Experimental results

composition & method & density [g/cm³] \\
\hline
U (293 K) & experiment & 19 \\
Bi0.9Tm0.1FeO3 (ceramic, X-ray density, nominal composition, minor impurity phases present) & experiment & 8.3 \\
C60 (R-3m, rhombohedral 2D polymer, polymerized at 5 GPa, 500 C) & experiment & 2 \\
Si3N4 (ceramic, hot-pressed, Si3N4 > 95%) & experiment & 3.2 \\
Ni2P (P-62m, C22) & experiment & 7.2 \\
PdO (tetragonal) & experiment & 8.3 \\
MnBr2 (specific gravity 25/4 C, 298 K) & experiment & 4.4 \\
NaHf2(PO4)3 (X-ray density) & experiment & 4.4 \\
TlBr (Pm-3m, powder, CsCl type, 301 K) & experiment & 7.5 \\
Tl2O3 (Ia-3, avicennite, X-ray density from cell volume) & experiment & 10 \\
B (trigonal) & experiment & 2.3 \\
Sc2O3 (cubic, 298 K) & experiment & 3.9 \\